Experimental results

Q: What highest zone-centre phonon has been measured for Bi (R-3m, rhombohedral, 300 K)?
A: 90 cm⁻¹.

Task: give the experimental result for Fe0.9Cu0.1NbO4 (P2/c, monoclinic, Ag, highest Raman-active mode).
Answer: highest zone-centre phonon 822 cm⁻¹

Q: What highest zone-centre phonon has been measured for NdVO4 (I41/amd, zircon, A1g, highest Raman-active mode, 298 K)?
A: 871 cm⁻¹.

Q: What highest zone-centre phonon has been measured for GaN (P63mc, wurtzite, E1 LO)?
A: 746 cm⁻¹.

Task: give the experimental result for AgI (β, LO, A1 and E1, 80 K).
Answer: highest zone-centre phonon 124 cm⁻¹

Q: What highest zone-centre phonon has been measured for Fe3O4 (Fd-3m, inverse spinel, A1g Raman mode)?
A: 668 cm⁻¹.

Q: What highest zone-centre phonon has been measured for Fe0.85Cu0.15NbO4 (P2/c, monoclinic, Ag, highest Raman-active mode)?
A: 823 cm⁻¹.

Task: give the experimental result for ZrSe3 (P21/m, ZrSe3 type, Ag mode, Se-Se pair stretch).
Answer: highest zone-centre phonon 302 cm⁻¹

Task: give the experimental result for ZnO (P63mc, wurtzite, E1(LO), 298 K).
Answer: highest zone-centre phonon 590 cm⁻¹

Q: What highest zone-centre phonon has been measured for Fe2.8Ti0.2O4 (titanomagnetite, A1g Raman mode, Lorentzian fit)?
A: 664.1 cm⁻¹.

Task: give the experimental result for MoO3 (b_u Mo-O1 stretch, 298 K).
Answer: highest zone-centre phonon 1000 cm⁻¹

Task: give the experimental result for InP (F-43m, zincblende, LO mode, 300 K).
Answer: highest zone-centre phonon 346.4 cm⁻¹

Q: What highest zone-centre phonon has been measured for HgIn2Te4 (I-42m, defect stannite, B2 LO mode)?
A: 189 cm⁻¹.

Q: What highest zone-centre phonon has been measured for K2NiF6 (nu3 Ni-F stretch)?
A: 658 cm⁻¹.

Q: What highest zone-centre phonon has been measured for TiS3 (Ag mode, 298 K)?
A: 559 cm⁻¹.

Q: What highest zone-centre phonon has been measured for InN (P63mc, film, wurtzite, E1(LO); n-type sample, possibly plasmon-coupled)?
A: 593 cm⁻¹.

Q: What highest zone-centre phonon has been measured for Ti2O3 (Eg mode, 298 K)?
A: 567 cm⁻¹.

Task: give the experimental result for AlN (F-43m, zincblende, LO mode).
Answer: highest zone-centre phonon 902 cm⁻¹

Task: give the experimental result for KMnF3 (Pm-3m, cubic perovskite, LO mode, B-F stretching).
Answer: highest zone-centre phonon 483 cm⁻¹

Task: give the experimental result for K2PdBr4.
Answer: highest zone-centre phonon 260 cm⁻¹

Q: What highest zone-centre phonon has been measured for Na0.55K0.45TaO3 (tetragonal perovskite, 80 K)?
A: 864 cm⁻¹.

Q: What highest zone-centre phonon has been measured for ZnCr2O4 (Fd-3m, spinel, LO, F1u mode)?
A: 711 cm⁻¹.

Task: give the experimental result for Fe2O3 (R-3c, corundum, Eu LO).
Answer: highest zone-centre phonon 662 cm⁻¹

Q: What highest zone-centre phonon has been measured for KNiF3 (Pm-3m, cubic perovskite, highest of three infrared-active f1u modes)?
A: 458 cm⁻¹.